In the laboratory, Mo2C (fcc, 30.35 atom % carbon, prepared from Mo in CO and H2) shows a unit cell of a = 4.14 Å. According to lab measurements, Fe (Im-3m, α (bcc), 1183 K) has a unit cell of a = 2.904 Å. In the laboratory, OsS2 (Pa-3, pyrite type) shows a unit cell of a = 5.62 Å. According to lab measurements, ZrAs (P63/mmc, powder, TiAs type) has a unit cell of c = 12.87 Å.